Values from experiment

GaSb (F-43m, 77 K) | experimental | electron mobility 6000 cm²/(V s)
SnO2 (undoped) | experimental | electron mobility 260 cm²/(V s)
Si (film, 3.2e+20 carriers per cm³, P-doped plasma-CVD, annealed at 900 C, 340 nm thick, vacancy-rich, Hall, 298 K) | experimental | electron mobility 57 cm²/(V s)
S (293 K) | experimental | electron mobility 0.00075 cm²/(V s)